Table 5. Band gap of some solids
Material	E_g (eV)
Hg2Cl2	3.5
bismuth sulfide chloride (BiSCl)	1.89